Values from experiment

Q: What thermal conductivity has been measured for Al0.32Ga0.68N (film, cross-plane, 423 nm layer in multilayer on Si, reduced by size effect, 300 K)?
A: 11 W/(m K).

Q: What thermal conductivity has been measured for Al2O3 (R-3c, sapphire, Ti3+ doped laser material, 298 K)?
A: 28 W/(m K).